Values from experiment

Q: What density has been measured for Sb2S3 (amorphous, orange-red precipitate, 298 K)?
A: 4.15 g/cm³.

Task: give the experimental result for ThCr2Si2 (I4/mmm, ThCr2Si2 type, X-ray density).
Answer: density 7.53 g/cm³